Experimental results

By experiment, one obtains for YBa2(Cu0.92Fe0.08)3O7 (powder, superconducting sample, slow-cooled in oxygen, from disappearance of hyperfine splitting) a Néel temperature of 15 K. By experiment, one obtains for CeCd2 (CeCd2 type) a Néel temperature of 20 K. By experiment, one obtains for TbMnO3 (upper of two magnetic transitions) a Néel temperature of 41 K. Measurements on Sr2LaFe3O9 (perovskite, first-order, coincides with metal-insulator transition and charge disproportionation) yield a Néel temperature of 207 K. By experiment, one obtains for Rh2MnAl (Fm-3m, L2_1 Heusler) a Néel temperature of 26 K. By experiment, one obtains for RbFeF4 (α) a Néel temperature of 133.57 K. Measurements on YbRh2Si2 (zero magnetic field) yield a Néel temperature of 0.065 K. By experiment, one obtains for La2CuO4 (slightly oxygen-deficient after removing oxygen) a Néel temperature of 300 K. Measurements on Mn0.304Pd0.696 yield a Néel temperature of 235 K. By experiment, one obtains for EuCr0.1Fe0.9O3 a Néel temperature of 572 K. Measurements on Sm3Ga5O12 (garnet, cluster of several single crystals) yield a Néel temperature of 0.967 K. Measurements on TbPO4 yield a Néel temperature of 2.17 K. Measurements on MoF3 (rhombohedral) yield a Néel temperature of 185 K. Measurements on NdBa2Cu3O6.78 (powder, Nd sublattice ordering, 2-D) yield a Néel temperature of 1.5 K. By experiment, one obtains for GdNi2B2C a Néel temperature of 19.5 K. Measurements on Tb2O1.8F0.2Bi (polycrystal, nominal 10% F on O site) yield a Néel temperature of 9.9 K.